Reported measurements

compound, source, static permittivity
"Ba3La2Ti2Nb2O15 (ceramic, at microwave frequencies)", lab-measured, 49.8
PbZrO3 (antiferroelectric), lab-measured, 110
"LiTaO3 (constant stress, along a)", lab-measured, 53
"Sr0.7Nd0.3Al0.35Nb0.35Ga0.3O3 (cubic perovskite, approximate)", lab-measured, 23
EuSe, lab-measured, 9.4
"SrEu0.5Nb0.5O3 (ceramic, microwave frequency)", lab-measured, 35
"Be3Al2Si6O18 (beryl, at radio frequency, along c)", lab-measured, 6.18
"Sr6Nb4TiO18 (ceramic, microwave frequency)", lab-measured, 43
"SiO2 (quartz, at radar frequencies (MHz to GHz), guide value)", lab-measured, 4.3
"Ce2Ti2O7 (film, pseudo-pyrochlore, at 1 MHz, vacuum-annealed film in Pt/film/Pt capacitor)", lab-measured, 48.7
K0.40Na0.60NbO3 (grown with internal stress), lab-measured, 600
"LaAlO3 (approximate, microwave substrate value)", lab-measured, 25
"Pb5Ge3O11 (constant stress (free), along polarisation direction, along c)", lab-measured, 40
Ge, lab-measured, 16.5
LiTaO3 (along c), lab-measured, 43.5
"Si3N4 (amorphous, film, 1 kHz to 1 MHz, 298 K)", lab-measured, 6.7